| Material | Bandgap (eV) |
|---|---|
| CuAlTe2 | 2.06 |
| Ni3Al | 0 |
| ZrNi2Al | 0 |
| URu2Al10 | 0 |
| Ga0.25Al0.75As | 2.0 |
| TiAl3 | 0 |